formula & method & heat capacity [J/(mol K)] \\
\hline
Na3AlF6 (P21/c, cryolite, 298 K) & experiment & 215.7 \\
PbO2 (P42/mnm, rutile, 298 K) & experiment & 64.4 \\
Cu (commercially pure, approximate) & experiment & 24.5 \\
Mn (293 to 373 K) & experiment & 27.84 \\
Cd (hexagonal, 273 to 373 K) & experiment & 25.9 \\
Ti (P63/mmc, α (hcp), commercially pure, 323 K) & experiment & 25.3 \\
Rb (298 K) & experiment & 30.9 \\
Ce (298 K) & experiment & 26.9 \\
MnO2 (pyrolusite, 290 to 321 K) & experiment & 57.9 \\
CoBr2 (298 K) & experiment & 79.5 \\
VB2 (P6/mmm, AlB2 type) & experiment & 46.98 \\
PbSe & experiment & 50 \\
Ni (293 K) & experiment & 24.7 \\
Nb (mean over range, 273 to 373 K) & experiment & 23.71 \\
Cu (normal conditions) & experiment & 24.2 \\
KH & experiment & 37.91 \\